InP (extrapolated to 0 K, 0 K) was studied experimentally, and its band gap equals 1.42 eV.
GaN (P63mc, film, wurtzite, extrapolated from fit of loss function at 7-13 eV, uncertainty 0.3 eV, EELS) was studied experimentally, and its band gap equals 3.4 eV.
Sn2S3 was studied experimentally, and its band gap equals 1.1 eV.
CdTe (F-43m, zincblende, 300 K) was studied experimentally, and its band gap equals 1.48 eV.
Cu2ZnGeSe4 (direct) was studied experimentally, and its band gap equals 1.63 eV.
SiC (24R, indirect, exciton energy gap (exciton binding energy not added), low temperature, optical absorption and luminescence) was studied experimentally, and its band gap equals 2.73 eV.
Si (amorphous, film, hydrogenated (a-Si:H), described as direct) was studied experimentally, and its band gap equals 1.7 eV.
As measured, CdSe (P63mc, wurtzite, direct, 300 K) is found to have a band gap of 1.75 eV.
As measured, SnS (orthorhombic) is found to have a band gap of 1.08 eV.
ZnS (P63mc, wurtzite, 300 K) was studied experimentally, and its band gap equals 3.91 eV.
ZrSiO4 (body-centred tetragonal, approximate experimental value) was studied experimentally, and its band gap equals 6.5 eV.
As measured, CdS (hexagonal, 0 K) is found to have a band gap of 2.58 eV.